Measured properties

NOOsF6 (cubic) | experimental | unit cell a = 10.126 Å